compound	elastic constant C12 (measured) [GPa]
Cu (cubic, 298 K)	122
Ag (Fm-3m, fcc, 298 K)	94
FeS2	31
KCl (Fm-3m, rocksalt)	7.2
KCl (298 K)	7
NaCl	14
Al (fcc)	61
Cu (average of literature values, 298 K)	122
Ni (fcc)	147
CaWO4 (scheelite, 298 K)	61
MgO(Al2O3)3.5 (spinel, 298 K)	158
Sc	40